Reported measurements

formula & method & band gap [eV] \\
\hline
BaTiO3 (approximate value) & experiment & 3.0 \\